Laboratory data

NaCu4S4 (p-type metal) by measurement -> Seebeck coefficient 3 μV/K
Ga (older Pb reference scale, along [001], 300 K) by measurement -> Seebeck coefficient 2.13 μV/K
Cu3AsS4 (7.8e+19 carriers per cm³, orthorhombic) by measurement -> Seebeck coefficient 130 μV/K
Zn (along c, 273 K) by measurement -> Seebeck coefficient 0.8 μV/K
BiCuSeO (P4/nmm, 1e+18 carriers per cm³, undoped, p-type, 298 K) by measurement -> Seebeck coefficient 349 μV/K
Rh (73 K) by measurement -> Seebeck coefficient 1.8 μV/K
Cr23C6 by measurement -> Seebeck coefficient -2.76 μV/K
Fe2VAl0.95Si0.05 (approximate value, near 300 K, 300 K) by measurement -> Seebeck coefficient -130 μV/K
Hf (orientation average, 150 K) by measurement -> Seebeck coefficient 2.5 μV/K
VO0.99 (Fm-3m, NaCl type) by measurement -> Seebeck coefficient -4.2 μV/K
Y (older Pb reference scale, in the basal plane, 273 K) by measurement -> Seebeck coefficient -0.7 μV/K
C4.1F (graphite intercalation compound fibre, broad maximum near 200 K, 200 K) by measurement -> Seebeck coefficient 16 μV/K
LuB12 (polycrystal, sintered, 14 to 20% porosity, 300 K) by measurement -> Seebeck coefficient -2.8 μV/K
Tl2Ba2CaCu2O8 (Tl-2212, approximate value, in the basal plane, 298 K) by measurement -> Seebeck coefficient 14 μV/K
Yb (300 K) by measurement -> Seebeck coefficient 30 μV/K
Ga (polycrystal, orthorhombic, solid, near the melting point) by measurement -> Seebeck coefficient -1 μV/K
GdC2 by measurement -> Seebeck coefficient -1.8 μV/K
AgSnBi0.8Sb0.2Se3 (polycrystal, 1e+20 carriers per cm³, p-type, carrier density approximate and from high temperature, 298 K) by measurement -> Seebeck coefficient 36 μV/K
Bi (film, thin film) by measurement -> Seebeck coefficient -65 μV/K
Co3S4 (Fd-3m, spinel, 298 K) by measurement -> Seebeck coefficient 5 μV/K
Os (orientation average, 273 K) by measurement -> Seebeck coefficient -4 μV/K
LuB12 by measurement -> Seebeck coefficient -3.6 μV/K
Pd (473 K) by measurement -> Seebeck coefficient -16.3 μV/K
ThB6 (300 K) by measurement -> Seebeck coefficient -5 μV/K
Ge0.3Si0.7 (1.8e+20 carriers per cm³, p-type, B-doped, 573 K) by measurement -> Seebeck coefficient 175 μV/K
Hf (older Pb reference scale, 273 K) by measurement -> Seebeck coefficient 5.3 μV/K
Sr8Ga16Ge30 (8.5e+20 carriers per cm³, clathrate, 500 K) by measurement -> Seebeck coefficient -115 μV/K
PbSe (Fm-3m, polycrystal, rock salt, n-type, 2% Al-doped, 2.7-2.9e19 electrons per cm3) by measurement -> Seebeck coefficient -106 μV/K
CuRh0.9Mg0.1O2 (delafossite, approximate value, metallic p-type, 1000 K) by measurement -> Seebeck coefficient 170 μV/K
YbAl3 (peak value, approximate temperature, 200 K) by measurement -> Seebeck coefficient -90 μV/K
Al64Cu20Co15Si1 (decagonal quasicrystal, in quasiperiodic plane, in the basal plane, 298 K) by measurement -> Seebeck coefficient -4.5 μV/K
W (1800 K) by measurement -> Seebeck coefficient 19.15 μV/K